Values from experiment

When Cu (for Ge, 926 to 1288 K) is measured, the activation energy of diffusion is 44.76 kcal/mol.
When Nb0.9898Zr0.0102 (polycrystal, for O, 873 to 1373 K) is measured, the activation energy of diffusion is 24.7 kcal/mol.